Values from experiment

formula, source, monoclinic angle β [°]
Na3Sr(PO4)(CO3) (crawfordite), measured, 89.98
"CaCuP2O7 (form I, alpha-Ca2P2O7 type)", measured, 91.356
"Ca0.18Mg0.78Fe1.04Si2O6 (high pigeonite, 1233 K)", measured, 109.42
Fe2Al9O7(SiO4)4(OH) (staurolite), measured, 90
K0.33MoO3 (red bronze), measured, 92.3
BiRe2O6 (298 K), measured, 92.475
FeSO3(H2O)3, measured, 96
S (S6·S10 (monoclinic)), measured, 105.11